Measured properties

When ZnO (free exciton, bulk) is measured, the exciton binding energy is 60 meV. When Ne (solid) is measured, the exciton binding energy is 4080 meV. Researchers measured InSe (γ, direct exciton, effective Rydberg) and found that its exciton binding energy is 15 meV. When CuIn(Se0.28S0.72)2 is measured, the exciton binding energy is 10 meV. When ZnS (P63mc, wurtzite, 1s state) is measured, the exciton binding energy is 40 meV. Researchers measured LiF and found that its exciton binding energy is 1600 meV. When GaN (bulk, typical value) is measured, the exciton binding energy is 26 meV. Researchers measured CuBr (γ) and found that its exciton binding energy is 108 meV. Researchers measured CuInSe2 (from n=1 and n=2 lines, 4.2 K) and found that its exciton binding energy is 5.1 meV. When ZnAs2 (monoclinic, E parallel c, hydrogenic series, along c, 4.2 K) is measured, the exciton binding energy is 12 meV. When GaN (film, C exciton) is measured, the exciton binding energy is 23 meV. Researchers measured Si (free exciton, low temperature) and found that its exciton binding energy is 14.7 meV. When GaAs is measured, the exciton binding energy is 4 meV. Researchers measured Si (indirect exciton) and found that its exciton binding energy is 14.7 meV. Researchers measured ZnTe and found that its exciton binding energy is 12.8 meV. Researchers measured GaN (P63mc, wurtzite, ground-state A exciton, 1.6 K) and found that its exciton binding energy is 28 meV. Researchers measured ZnS and found that its exciton binding energy is 34 meV. When GaN (P63mc, film, wurtzite, A exciton, 4/3 of n=1 to n=2 separation, 10 K) is measured, the exciton binding energy is 26 meV. When GaN (P63mc, film, wurtzite, C exciton, grown on SiC) is measured, the exciton binding energy is 23 meV. Researchers measured GaAs (exciton Rydberg from n = 1-3 absorption peaks, ultrapure sample, 1.2 K) and found that its exciton binding energy is 4.2 meV. When LaCuOSe (film, approximate) is measured, the exciton binding energy is 50 meV. Researchers measured ZnO (P63mc, film, zincite, epitaxial, valence bands not separated, 300 K) and found that its exciton binding energy is 60 meV. Researchers measured KCl (Frenkel exciton) and found that its exciton binding energy is 900 meV. Researchers measured InP (direct exciton) and found that its exciton binding energy is 4.8 meV. When LiH (6Li isotope; from 1s-2s splitting, hydrogen-like formula, 78 K) is measured, the exciton binding energy is 41 meV. When Re6Se8Cl2 (approximate value) is measured, the exciton binding energy is 100 meV. When CdTe (bulk, effective Rydberg) is measured, the exciton binding energy is 10.5 meV. When ZnSe (F-43m, zincblende, 4 K) is measured, the exciton binding energy is 21 meV. Researchers measured ZnS and found that its exciton binding energy is 40 meV. When CdTe (2 K) is measured, the exciton binding energy is 10.3 meV. When C (Fd-3m, diamond, 298 K) is measured, the exciton binding energy is 80 meV. Researchers measured CdS (A exciton, 1.8 K) and found that its exciton binding energy is 27 meV.